Experiment gives Sb2S3 (stibnite) a melting point of 555 °C.

Experiment gives Ge3Bi2Te6 (incongruent) a melting point of 585 °C.